{"formula": "InSb (parallel to [100], heavy holes)", "source": "lab-measured", "hole mass [m_e]": 0.32}